Reported measurements

## CaF2 (Fm-3m, (111) face, fluorite, along [1-10])
Experimental results
Knoop hardness: 164 kgf/mm²

## C (diamond, 110 g load)
Experimental results
Knoop hardness: 8820 kgf/mm²